Measured properties

compound	elastic constant C55 (experimental) [GPa]
Fe2SiO4 (fayalite, 440 K)	45.69
Mg1.82Fe0.18SiO4 (olivine, 298 K)	76.9
Ti (hexagonal, 298 K)	46.7
FeSiO3 (ferrosilite (orthorhombic pyroxene), 298 K)	58
LiGaO2 (orthorhombic)	47.4
U (alpha, 293 K)	73.79
H2O (hexagonal ice, 257 K)	3.2
(NH4)2BeF4 (290 K)	6.72
LiNbO3 (trigonal 3m, 298 K)	60
U (α, adiabatic, 298 K)	73.4